Experimental results

When CaF2 (573 K) is measured, the linear thermal expansion coefficient is 24.9 10⁻⁶/K.

Researchers measured H2O (ice I, in the basal plane, 253 to 263 K) and found that its linear thermal expansion coefficient is 46 10⁻⁶/K.

Researchers measured ZnO (constant term of fitted polynomial, slightly extrapolated to 0 °C, along a, 273 K) and found that its linear thermal expansion coefficient is 6.05 10⁻⁶/K.

Researchers measured Pd (polycrystal, 289 to 773 K) and found that its linear thermal expansion coefficient is 12.8 10⁻⁶/K.

When Cu2Se (orthorhombic, phase coexisting with AgCuSe in Ag0.4Cu1.6Se crystal, along b, 295 to 373 K) is measured, the linear thermal expansion coefficient is 12.46 10⁻⁶/K.

Researchers measured SiO2 (amorphous, fused silica, tabulated against temperature; may be mean from near room temperature up to T, 1273 K) and found that its linear thermal expansion coefficient is 0.542 10⁻⁶/K.

When ThO2 (300 to 873 K) is measured, the linear thermal expansion coefficient is 7.7 10⁻⁶/K.

When Tc is measured, the linear thermal expansion coefficient is 8.06 10⁻⁶/K.

Researchers measured Cu (Fm-3m, fcc, 298 K) and found that its linear thermal expansion coefficient is 16.5 10⁻⁶/K.

Researchers measured MgAl2O4 (Fd-3m, spinel, 298 to 1273 K) and found that its linear thermal expansion coefficient is 8.41 10⁻⁶/K.

Researchers measured TiC (Fm-3m, NaCl type, 298 to 1273 K) and found that its linear thermal expansion coefficient is 8.82 10⁻⁶/K.

When Y2(WO4)3 (orthorhombic, along c, 473 to 1073 K) is measured, the linear thermal expansion coefficient is -6.68 10⁻⁶/K.

Researchers measured Dy2O3 (Ia-3, C-type rare earth, approximate common value for several sesquioxides, 298 to 933 K) and found that its linear thermal expansion coefficient is 8.1 10⁻⁶/K.

When KBr (Fm-3m, rocksalt, 117 K) is measured, the linear thermal expansion coefficient is 32 10⁻⁶/K.

When WC (298 K) is measured, the linear thermal expansion coefficient is 5.5 10⁻⁶/K.

Researchers measured InSb and found that its linear thermal expansion coefficient is 4.67 10⁻⁶/K.

When (Mg0.7Co0.1Li0.1Sc0.1)2Si2O6 (protopyroxene, mean from room temperature, along c) is measured, the linear thermal expansion coefficient is 1.9 10⁻⁶/K.

When Cu (commercial-purity copper C11000, 298 K) is measured, the linear thermal expansion coefficient is 17 10⁻⁶/K.

When PbSe (Fm-3m, NaCl type, 77 K) is measured, the linear thermal expansion coefficient is 16 10⁻⁶/K.

When LaCr0.9Mg0.1O3 (ceramic, 1273 K) is measured, the linear thermal expansion coefficient is 9.5 10⁻⁶/K.

Researchers measured Fe2B (tetragonal, 373 to 1073 K) and found that its linear thermal expansion coefficient is 9.2 10⁻⁶/K.

When Zr (273 to 373 K) is measured, the linear thermal expansion coefficient is 5 10⁻⁶/K.

Researchers measured H2O (P63/mmc, ice Ih, one third of volume expansion, 273 K) and found that its linear thermal expansion coefficient is 56 10⁻⁶/K.

When ZrH1.9 (ε, tetragonal, 300 to 700 K) is measured, the linear thermal expansion coefficient is 7 10⁻⁶/K.

When CsBr (573 K) is measured, the linear thermal expansion coefficient is 58.8 10⁻⁶/K.

When Na (bcc, 298 K) is measured, the linear thermal expansion coefficient is 69.6 10⁻⁶/K.

When Pu (I4/mmm, δ', body-centered tetragonal, high-temperature phase) is measured, the linear thermal expansion coefficient is -65.6 10⁻⁶/K.

Researchers measured Al (technical grade) and found that its linear thermal expansion coefficient is 24 10⁻⁶/K.

When Er (along c, 298 K) is measured, the linear thermal expansion coefficient is 20.9 10⁻⁶/K.

Researchers measured SiO2 (amorphous, film, typical passivation layer) and found that its linear thermal expansion coefficient is 0.6 10⁻⁶/K.

When SiC (ceramic, mirror-grade, density 3.05 g/cm3) is measured, the linear thermal expansion coefficient is 2.5 10⁻⁶/K.

When UO2 (293 to 673 K) is measured, the linear thermal expansion coefficient is 8.46 10⁻⁶/K.